Values from experiment

NbBr5 (powder, orthorhombic, X-ray density from lattice parameters) | experimental | density 4.44 g/cm³